{"formula": "Si (donor ionization energy, for P)", "source": "experimental", "defect level below the conduction band [meV]": 45}
{"formula": "SiC (P63mc, 4H, donor, shallower of two levels, for P)", "source": "experimental", "defect level below the conduction band [meV]": 54}
{"formula": "Ge (donor, 1s(A1) ground state, for Sb)", "source": "experimental", "defect level below the conduction band [meV]": 10}
{"formula": "Si (donor, Nd 3.3e14 cm-3, for P)", "source": "experimental", "defect level below the conduction band [meV]": 45}
{"formula": "Ge (double donor, neutral state D0 (0/+), substitutional, for S)", "source": "experimental", "defect level below the conduction band [meV]": 280}
{"formula": "CdTe (film, donor, substitutional, conducting n-type film, for In, 1.6 K)", "source": "experimental", "defect level below the conduction band [meV]": 15}
{"formula": "SiC (P63mc, 6H, donor, cubic sites, for P)", "source": "experimental", "defect level below the conduction band [meV]": 110}
{"formula": "ZnO (donor, activation energy, for H)", "source": "experimental", "defect level below the conduction band [meV]": 35}
{"formula": "ZnO (shallow donor, muonium as hydrogen analogue, for H)", "source": "experimental", "defect level below the conduction band [meV]": 60}
{"formula": "ZnO (donor, interstitial H, second of two listed values, for H)", "source": "experimental", "defect level below the conduction band [meV]": 46}
{"formula": "Ge (donor, substitutional, for Sb)", "source": "experimental", "defect level below the conduction band [meV]": 9.6}
{"formula": "ZnO (P63mc, wurtzite, donor, Zn site, liquid-helium temperature, for Ga)", "source": "experimental", "defect level below the conduction band [meV]": 55}